{"formula": "Al2O3 (R-3c, corundum)", "source": "experimental", "Knoop hardness [GPa]": 21}
{"formula": "Al2O3", "source": "experimental", "Knoop hardness [GPa]": 20}
{"formula": "TiC", "source": "experimental", "Knoop hardness [GPa]": 24.2}
{"formula": "C (Fd-3m, (001) face, diamond, type I, load 4.9 N, along [110], 298 K)", "source": "experimental", "Knoop hardness [GPa]": 81.34}
{"formula": "Al2O3 (α, HK0.1 load)", "source": "experimental", "Knoop hardness [GPa]": 20}
{"formula": "GdB6 (polycrystal, load 980 mN)", "source": "experimental", "Knoop hardness [GPa]": 18.73}
{"formula": "Al2O3 (ceramic, 99.5 wt% commercial sintered alumina, specific density 3.89)", "source": "experimental", "Knoop hardness [GPa]": 14.4}
{"formula": "LaB6 ((111) face, load 5 N, melt-grown, 298 K)", "source": "experimental", "Knoop hardness [GPa]": 14.6}
{"formula": "Si", "source": "experimental", "Knoop hardness [GPa]": 11}
{"formula": "HfB2 (P6/mmm, AlB2 type)", "source": "experimental", "Knoop hardness [GPa]": 23.54}
{"formula": "NdB6 ((100) face, load 1960 mN, along [010])", "source": "experimental", "Knoop hardness [GPa]": 18.98}
{"formula": "SiC (ceramic, 300 g load, mixed 4H/6H, powder with 0.6 wt% O)", "source": "experimental", "Knoop hardness [GPa]": 24.26}
{"formula": "SiC (ceramic, 1000 g load, mixed 4H/6H, powder with 3.36 wt% O, 3.15 g/cm3)", "source": "experimental", "Knoop hardness [GPa]": 19.9}
{"formula": "SiC (ceramic, 500 g load, mixed 4H/6H, powder with 0.6 wt% O)", "source": "experimental", "Knoop hardness [GPa]": 22.75}
{"formula": "B4C (carbon-rich boron carbide)", "source": "experimental", "Knoop hardness [GPa]": 30}
{"formula": "TiC (1 kgf load, 1123 K)", "source": "experimental", "Knoop hardness [GPa]": 3.7}